formula	linear thermal expansion coefficient (lab-measured) [10⁻⁶/K]
CaMgSi2O6 (C2/c, diopside, along a*)	7.7
Ti (99.0% pure, 293 to 1144 K)	10.3
Ni	12
Se (300 K)	45.8
CeB6 (298 K)	6.8
BaPrCo1.95Sc0.05O6 (double perovskite, oxygen-deficient (O6-delta), high-temperature range, may include chemical expansion, 573 to 1273 K)	27
Nb (Im-3m, bcc, 298 to 773 K)	8
Cd (in the basal plane)	17
Fe0.44Rh0.56 (well-annealed, provisional recommended values, 200 K)	7.8
AgI (along c, 273 K)	-2.26
SrO (cubic, 298 to 1273 K)	13.53
U (along a, 298 to 598 K)	26.5
Cu3BiO2(SeO3)2Cl (francisite, along c)	17
SiO2 (polycrystal, high quartz (β), high-quartz range, above 573 C inversion, along c)	-1.31
HgTe (300 K)	4.75
Zr2O(PO4)2 (α, along b)	-1.1
Os (along c, 800 K)	8.1
PbS (Fm-3m, galena, 273 to 373 K)	18.594
Hf (P63/mmc, hcp)	6
Fe (polycrystal, ingot iron, 99.9% plus, 273 to 373 K)	12.2
Nb (573 K)	7.31
Fe2(MoO4)3 (Pbcn, orthorhombic Sc2(WO4)3 type, average linear, 813 to 1073 K)	1.14
TiC (ceramic, 98% pure, 293 to 1273 K)	7.4
Al2O3 (R-3c, ruby, lightly Cr-doped, along c)	7.15